Laboratory data

According to lab measurements, (V0.99Mo0.01)3Si (Pm-3n, Cr3Si type) has a superconducting temperature of 16 K.
In the laboratory, VRu (Pm-3m, B2, CsCl type) shows a superconducting temperature of 5 K.
According to lab measurements, Hg0.66Pb0.33Ba2Ca2Cu3O8 (1223, as synthesised, midpoint, nominal composition) has a superconducting temperature of 133 K.
In the laboratory, Pt3Y7 (P63mc, D10_2) shows a superconducting temperature of 0.82 K.
In the laboratory, Pb (approximate value) shows a superconducting temperature of 7 K.
According to lab measurements, FeSe (monolayer, on SrTiO3, no applied field, approximate) has a superconducting temperature of 40 K.
According to lab measurements, Ir2Sc has a superconducting temperature of 2.1 K.
In the laboratory, YBa2Cu3O7 (approximate; coated conductor) shows a superconducting temperature of 92 K.
According to lab measurements, CeFe(As0.5P0.5)O0.95F0.05 has a superconducting temperature of 13 K.
In the laboratory, V3Ga shows a superconducting temperature of 15 K.
In the laboratory, SmBa2Cu3O7 (ceramic, layered perovskite) shows a superconducting temperature of 85 K.
According to lab measurements, MoB2.5 (P6/mmm, AlB2 type) has a superconducting temperature of 8.1 K.
According to lab measurements, Th has a superconducting temperature of 1.5 K.
In the laboratory, Bi2Sr2Ca7Cu8O20 (film, Bi-2278, zero resistance) shows a superconducting temperature of 60 K.
In the laboratory, Gd0.2PbMo6S8 (Chevrel type) shows a superconducting temperature of 14 K.
According to lab measurements, Nb3Ge (film, A15, midpoint, sputtered at 975 C table temperature, contains some disordered second phase) has a superconducting temperature of 22 K.
In the laboratory, Ir2Y shows a superconducting temperature of 1.4 K.
According to lab measurements, CeCu2Si2 (I4/mmm, polycrystal, ThCr2Si2 type, annealed sample, <200 ppm Fe) has a superconducting temperature of 0.27 K.
In the laboratory, EuBa2Cu3O6.6 (approximate, oxygen-deficient plateau, d near 0.4) shows a superconducting temperature of 60 K.
In the laboratory, Pt0.02U0.98 shows a superconducting temperature of 0.87 K.
According to lab measurements, TlBa2CaCu2O7 (1212, annealed in argon at 450-500 C, oxygen content reduced) has a superconducting temperature of 65 K.
In the laboratory, Y2Ba4Cu7O14 (orthorhombic 247) shows a superconducting temperature of 40 K.
In the laboratory, Zr70Co30 (amorphous, liquid-quenched metallic glass) shows a superconducting temperature of 3.3 K.
According to lab measurements, LaMo6S8 (R-3, Mo6PbS8 type) has a superconducting temperature of 7.1 K.
According to lab measurements, CoTa2 (I4/mcm, C16) has a superconducting temperature of 0.82 K.
In the laboratory, ZrRe2 (P63/mmc, C14, MgZn2 type Laves) shows a superconducting temperature of 6.8 K.
According to lab measurements, (V0.99Mn0.01)3Si (Pm-3n, Cr3Si type) has a superconducting temperature of 16 K.
In the laboratory, Re (bulk) shows a superconducting temperature of 1.7 K.
According to lab measurements, Hg0.7Cr0.3Sr2Ca4Cu5O12.15 (polycrystal, 1245, onset, nominal starting composition, high-pressure synthesised) has a superconducting temperature of 45 K.
In the laboratory, Ti85Nb10U5 (cold-worked wire, quenched from 950 C before final working) shows a superconducting temperature of 3.9 K.
According to lab measurements, Bi2Sr2Ca2Cu3O10 has a superconducting temperature of 111 K.
In the laboratory, Tl2Ba2Ca3Cu4O12 (2234, body-centered tetragonal) shows a superconducting temperature of 115 K.